formula, source, density [g/cm³]
Ni3S2 (heazlewoodite), experimental, 5.82
"Al2SiO5 (P-1, kyanite)", experimental, 3.65
ZrCl4 (printed as specific gravity), experimental, 2.8
"KAlSi3O8 (orthoclase, from specific gravity)", experimental, 2.56